Experimental results

## NaSn2F5 (tetragonal, 293 K)
Lab-measured results
density: 4.2 g/cm³

## SiO2 (cristobalite, listed as specific gravity)
Lab-measured results
density: 2.3 g/cm³

## K2ZrSi6O15 (dalyite, specific gravity of mineral)
Lab-measured results
density: 2.8 g/cm³

## TlF3 (298 K)
Lab-measured results
density: 8.7 g/cm³

## TaAl3
Lab-measured results
density: 6.9 g/cm³

## Sn (white tin, tetragonal)
Lab-measured results
density: 7.3 g/cm³

## MnSO4(H2O)3 (given as specific gravity)
Lab-measured results
density: 2.4 g/cm³

## AlF3(H2O)3
Lab-measured results
density: 2 g/cm³

## Au2Bi (Fd-3m, maldonite, calculated from X-ray cell)
Lab-measured results
density: 16 g/cm³

## Na5Al3F14 (chiolite)
Lab-measured results
density: 3 g/cm³

## FeO (wuestite)
Lab-measured results
density: 5.7 g/cm³

## CaTiO3 (perovskite, orthorhombic)
Lab-measured results
density: 4 g/cm³

## Co3O4
Lab-measured results
density: 6 g/cm³

## NaCaB5O7(OH)4(H2O)3 (P21/c, probertite, from X-ray cell)
Lab-measured results
density: 2.1 g/cm³

## Ba2SiS4 (orthorhombic)
Lab-measured results
density: 3.9 g/cm³

## NaAlSi2O6 (C2/c, jadeite (clinopyroxene))
Lab-measured results
density: 3.3 g/cm³

## Sb (vacuum distilled, 293 K)
Lab-measured results
density: 6.6 g/cm³

## Ca(UO2)4(SO4)2(OH)6(H2O)6 (rabejacite, calculated from X-ray cell)
Lab-measured results
density: 4.3 g/cm³

## Pb2I2O(H2O) (293 K)
Lab-measured results
density: 6.8 g/cm³

## CaSi2 (R-3m, hexagonal)
Lab-measured results
density: 2.5 g/cm³

## Ag4.8Hg1.6GeSe6 (γ-phase, orthorhombic, calculated from X-ray data)
Lab-measured results
density: 7.2 g/cm³

## Ni3Si (Pm-3m, L12)
Lab-measured results
density: 7.9 g/cm³

## Na6Fe2(SO4)(CO3)4 (ferrotychite)
Lab-measured results
density: 2.8 g/cm³

## Ca2(HSiO4)(OH) (Pbca, α-C2SH, X-ray density)
Lab-measured results
density: 2.7 g/cm³